Reported measurements

[lab-measured] Li5B7O12.5Cl (F23, boracite type): unit cell = a = 12.136 Å
[lab-measured] HgAl2Se4: unit cell = a = 5.696 Å
[lab-measured] SiO2 (low quartz (trigonal), low-temperature form, called beta in source): unit cell = a = 4.91 Å, c = 5.4 Å
[lab-measured] TaSe2 (β, rhombohedral): unit cell = a = 3.429 Å, c = 19.1 Å
[lab-measured] Mn3CoN (Pm-3m, polycrystal, antiperovskite, 298 K): unit cell = a = 3.87 Å
[lab-measured] VO2 (P42/mnm, polycrystal, VO2 (R), rutile): unit cell = a = 4.53 Å, c = 2.869 Å
[lab-measured] Ca2Os2O7 (face-centred cubic): unit cell = a = 10.22 Å
[lab-measured] Fe (bcc): unit cell = a = 2.864 Å